Laboratory data

Q: What density has been measured for Co (300 K)?
A: 8862 kg/m³.

Q: What density has been measured for Pt0.848Ir0.152 (annealed, composition converted from wt%, 273.15 K)?
A: 21570 kg/m³.

Task: give the experimental result for Ge (δ, cubic, metastable, decompressed from high pressure).
Answer: density 5846 kg/m³

Task: give the experimental result for P (P4, 298 K).
Answer: density 1820 kg/m³

Task: give the experimental result for Mn(OH)2 (trigonal, 286 K).
Answer: density 3258 kg/m³

Task: give the experimental result for XeF4 (solid).
Answer: density 4070 kg/m³

Q: What density has been measured for SiC (ceramic, pressureless sintered, 98.5% SiC)?
A: 3210 kg/m³.

Q: What density has been measured for KClO3 (298 K)?
A: 2320 kg/m³.

Q: What density has been measured for Kr (solid, solid at melting point, 116.6 K)?
A: 2823 kg/m³.

Q: What density has been measured for Zr (polycrystal, iodide-process metal, >99.9% Zr)?
A: 6510 kg/m³.

Q: What density has been measured for Ag (99.9% purity, 293 K)?
A: 10520 kg/m³.

Task: give the experimental result for NaAlSi2O6(H2O) (analcime).
Answer: density 2260 kg/m³